- Ta3B4 (Cr3B4 type): unit cell (measured) a = 3.28 Å, b = 13.98 Å, c = 3.13 Å
- LiFePO4 (powder, olivine, hydrothermal-type synthesis at 20 r/min; axis setting with b longest): unit cell (measured) a = 6.02 Å, b = 10.28 Å, c = 4.69 Å
- Ca3N2 (Ia-3, α, D5_3 (bixbyite type)): unit cell (measured) a = 11.4 Å
- BaBPO5 (trigonal): unit cell (measured) a = 7.13 Å, c = 7.04 Å
- CsReO4 (orthorhombic): unit cell (measured) a = 5.74 Å, b = 5.97 Å, c = 14.24 Å
- Pb5(PO4)3OH (P63/m, apatite): unit cell (measured) a = 9.88 Å, c = 7.43 Å
- YAlO3 (perovskite, orthorhombic): unit cell (measured) a = 5.33 Å, b = 7.36 Å, c = 5.18 Å
- InAs (F-43m, B3): unit cell (measured) a = 6.06 Å
- CeClH2 (R-3m): unit cell (measured) a = 3.96 Å, c = 29.84 Å
- Ba0.773Ca0.227TiO3 (perovskite): unit cell (measured) a = 3.96 Å, c = 4 Å
- Ca6Si2O7(OH)6 (P-3, jaffeite): unit cell (measured) a = 10.03 Å, c = 7.48 Å
- SiO2 (β-cristobalite): unit cell (measured) a = 7.13 Å
- La1.6Sr0.4Ca0.8Y0.2Cu2O6 (I4/mmm, ceramic, 326 structure, tetragonal, nominal composition, O2-HIP annealed): unit cell (measured) a = 3.83 Å, c = 19.54 Å
- CsCd13 (Fm-3c, D2_3): unit cell (measured) a = 13.89 Å
- Fe0.5Ni0.5S2 (Pa-3, pyrite): unit cell (measured) a = 5.56 Å
- RbI: unit cell (measured) a = 7.33 Å
- Cu2SiS3 (low-temperature, 298 K): unit cell (measured) a = 5.29 Å, c = 10.16 Å
- Zn (P63/mmc, hcp): unit cell (measured) a = 2.65 Å, c = 4.93 Å
- ZnGaMnO4 (tetragonal spinel): unit cell (measured) a = 8.23 Å, c = 8.64 Å
- Fe2O3 (P41, maghemite, tetragonal supercell): unit cell (measured) a = 8.33 Å, c = 24.99 Å
- Sr2SnSe5 (orthorhombic): unit cell (measured) a = 12.06 Å, b = 16.58 Å, c = 8.64 Å
- Rh3Sn2 (P63/mmc, partially filled NiAs type (B8), saturated with Sn, about 40.5 at.% Sn): unit cell (measured) a = 4.34 Å, c = 5.54 Å
- Li6(Mo2O5)3(SeO3)6: unit cell (measured) a = 8.27 Å, b = 16.65 Å, c = 19.23 Å
- BaFe2S4 (I4/mcm, α): unit cell (measured) a = 8.11 Å, c = 5.59 Å